composition & method & formation enthalpy [kJ/mol] \\
\hline
Ca(H2PO4)2(H2O) (298 K) & experiment & -3437.2 \\
FePO4 & experiment & -1297 \\
FeCl2 (lawrencite, 298 K) & experiment & -341.8 \\
HgI2 (P42/nmc, red tetragonal, 298.15 K) & experiment & -105.4 \\
NiS (R3m, millerite, 298 K) & experiment & -84.9 \\
Pb3(AsO4)2 (298.15 K) & experiment & -1780.2 \\
NaH (Fm-3m, rock-salt, 298 K) & experiment & -56.3 \\
HfO2 (298 K) & experiment & -1118.3 \\